Reported measurements

Dy (transforms to helical antiferromagnetic order on heating) by measurement -> magnetic order ferromagnetic
Fe2O3 (α, weakly ferromagnetic above 263 K) by measurement -> magnetic order antiferromagnetic
Ni52Mn25Ga23 by measurement -> magnetic order ferromagnetic
Ho (low temperature) by measurement -> magnetic order ferromagnetic
UN (Fm-3m, NaCl type) by measurement -> magnetic order antiferromagnetic
Fe83P10C7 (amorphous) by measurement -> magnetic order ferromagnetic
Li2RuO3 by measurement -> magnetic order antiferromagnetic
LuVO3 (Pnma, GdFeO3-type perovskite, G-type spin order of V) by measurement -> magnetic order antiferromagnetic